Take the forbidden gap of CsTaGeS5 to be 1.99 eV. With a forbidden gap of around 2.58 eV, Er2S3 is a semiconductor. How wide is the forbidden gap in SrGe2O3S2? It's 3.73 eV. Sr2ZnSn2OS6 exhibits a forbidden gap of about 3.52 eV. CdTm2S4 is characterized by a forbidden gap of approximately 2.4 eV. The valence and conduction bands of RbGaGeS4 are separated by 3.26 eV.